Laboratory data

[measured] Nb3Sn0.92Al0.08 (A-15, about 8% Al substituted for Sn, maximum Tc): superconducting temperature = 18.6 K
[measured] Hf2Rh (as-cast): superconducting temperature = 1.54 K